Experiment gives Mg (polycrystal, randomly oriented, mean of several measurements, 273 to 373 K) a linear thermal expansion coefficient of 25.5 10⁻⁶/K. Experiment gives CeO2 (ceramic, technical insulator ceramic) a linear thermal expansion coefficient of 10 10⁻⁶/K. Experiment gives Zn2SiO4 (R-3, willemite, along c, 100 K) a linear thermal expansion coefficient of -0.82 10⁻⁶/K. Experiment gives Si3N4 (ceramic, typical sintered ceramic, 298 to 1273 K) a linear thermal expansion coefficient of 3.3 10⁻⁶/K.